- Fe0.4Pd0.6 (polycrystal, for Pd, 1373 to 1523 K): diffusion prefactor D0 (lab-measured) 0.79 cm²/s
- Ge (for Ge): diffusion prefactor D0 (lab-measured) 7.8 cm²/s
- BiSe (Fm-3m, rock-salt, for Se, 373 to 473 K): diffusion prefactor D0 (lab-measured) 2.5e-09 cm²/s
- U (γ, chemical diffusion, dilute, for Ba, 1123 to 1313 K): diffusion prefactor D0 (lab-measured) 0.11 cm²/s
- Ni (below Curie temperature, for H): diffusion prefactor D0 (lab-measured) 0.0048 cm²/s
- Au (vacancy mechanism, for Ag): diffusion prefactor D0 (lab-measured) 0.075 cm²/s
- Nb (bcc, for Nb): diffusion prefactor D0 (lab-measured) 1.3 cm²/s
- Ag (self-diffusion, for Ag, 998 to 1223 K): diffusion prefactor D0 (lab-measured) 0.9 cm²/s